Laboratory data

[experimental] P2O5 (α): melting point = 572 °C
[experimental] WC (mean value): melting point = 2870 °C
[experimental] Al2O3 (R-3c, α): melting point = 2050 °C
[experimental] Mg17Al12 (I-43m, α-Mn type (A12)): melting point = 450 °C
[experimental] DyCl3(H2O)6: melting point = 157 °C
[experimental] NbBe12: melting point = 1690 °C
[experimental] Na3GaF6 (α): melting point = 960 °C
[experimental] K3YF6 (α): melting point = 980 °C
[experimental] Mo3Si: melting point = 2030 °C
[experimental] Sb (metallic): melting point = 630 °C
[experimental] La2C3 (body-centered cubic): melting point = 1430 °C
[experimental] TaN: melting point = 3070 °C